Measurements on CdSe (at fixed Cd pressure, D varies as 1/pCd, for Se, 973 to 1273 K) yield an activation energy of diffusion of 4.43 eV.
Measurements on Mg2SiO4 (olivine, M2 site, for Mg, 1273 to 1423 K) yield an activation energy of diffusion of 1.48 eV.
By experiment, one obtains for Ni (Fm-3m, fcc, self-diffusion, for Ni, 1143 to 1523 K) an activation energy of diffusion of 2.88 eV.
Measurements on Si (for Sb) yield an activation energy of diffusion of 4.158 eV.
By experiment, one obtains for Mo (bcc, mean of literature values, for Mo) an activation energy of diffusion of 4.4 eV.
Measurements on BaF2 (Fm-3m, fluorite type, for F, 623 to 1213 K) yield an activation energy of diffusion of 1.6 eV.
Measurements on Si (H+ charge state, bond-centred site, for H) yield an activation energy of diffusion of 0.48 eV.
Measurements on Ge (for Zn, 773 to 1073 K) yield an activation energy of diffusion of 2.8 eV.
By experiment, one obtains for LiFePO4 (chemical diffusion, nominally pure, for Li, along c) an activation energy of diffusion of 0.7 eV.
Measurements on Ge (for Ge, 1023 to 1156 K) yield an activation energy of diffusion of 3.1 eV.
Measurements on AgI (β, for Ag, 293 to 418 K) yield an activation energy of diffusion of 0.62 eV.
By experiment, one obtains for CaF2 (Fm-3m, fluorite type, for Ca, 1260 to 1519 K) an activation energy of diffusion of 4.15 eV.